Reported measurements

In the laboratory, CaCO3 (at 687 nm, calcite, in the basal plane) shows a refractive index of 1.6.

According to lab measurements, CaMgSi2O6 (C2/c, at 589 nm, diopside, natural, about 2% Fe, greatest principal value) has a refractive index of 1.7.

In the laboratory, KI (at 5000 nm) shows a refractive index of 1.6.

In the laboratory, CaHAsO4(H2O)2 (at 589 nm, pharmacolite, least principal value) shows a refractive index of 1.6.

In the laboratory, ZrO2 (at 589 nm, cubic, synthetic cubic zirconia gem) shows a refractive index of 2.2.

According to lab measurements, GaP (at 630 nm, 297.65 K) has a refractive index of 3.3.

In the laboratory, CaWO4 (at 589 nm, scheelite, greatest principal value) shows a refractive index of 1.9.

According to lab measurements, ZnTe (at 10600 nm, cubic (-43m)) has a refractive index of 2.7.